As measured, ZnO (film, donor, polycrystalline sputtered film, for Al) is found to have a defect level below the conduction band of 0.08 eV. Lu3Al5O12 (garnet, electron trap, thermal depth, Ce-doped, 147 K TSL peak, for Lu antisite on Al site) was studied experimentally, and its defect level below the conduction band equals 0.29 eV. As measured, Ge (Fd-3m, diamond, shallow donor, for As) is found to have a defect level below the conduction band of 0.014 eV. As measured, GaAs (electron trap in MESFET near active/buffer layer interface, for EL2 defect) is found to have a defect level below the conduction band of 0.84 eV.